Measured properties

Task: give the experimental result for EuTiO3 (G-type antiferromagnetic).
Answer: Néel temperature 5.5 K

Task: give the experimental result for CeAl2Ga2 (I4/mmm, ThCr2Si2 type).
Answer: Néel temperature 9 K

Task: give the experimental result for Ce (β, ordering peak in mixed alpha-beta samples).
Answer: Néel temperature 12.5 K

Q: What Néel temperature has been measured for TbSb (approximate)?
A: 15.2 K.

Task: give the experimental result for CoFeF5(H2O)7.
Answer: Néel temperature 3.42 K

Q: What Néel temperature has been measured for Sb0.92V1.08O4 (P42/mnm, powder, rutile, approximate, incommensurate order with short-range character)?
A: 50 K.

Task: give the experimental result for SrFeO3 (Pm-3m, cubic perovskite).
Answer: Néel temperature 134 K

Q: What Néel temperature has been measured for Ni(NO3)2(H2O)2 (metamagnet, zero field)?
A: 4.1 K.